- Bi (metallic): heat of fusion (experimental) 2.6 kcal/mol